composition & method & unit cell \\
\hline
KMgF3 (Pm-3m, parascandolaite) & experiment & a = 4 Å \\
NaAl8V10O38(H2O)30 (vanalite) & experiment & a = 12.62 Å, b = 10.67 Å, c = 10.92 Å \\
AgCl (chlorargyrite) & experiment & a = 5.55 Å \\
Fe2TmH2.90 (cubic) & experiment & a = 7.72 Å \\
DyNiSi2 (CeNiSi2 type) & experiment & a = 3.97 Å, b = 16.02 Å, c = 3.95 Å \\
KRbMn2(BeF4)3 (P213, langbeinite type) & experiment & a = 10.19 Å \\
TaTe4 (tetragonal) & experiment & a = 13.03 Å, c = 20.43 Å \\
Bi2Sr2CuO6 (2201, average subcell, incommensurately modulated) & experiment & a = 5.41 Å, b = 5.43 Å \\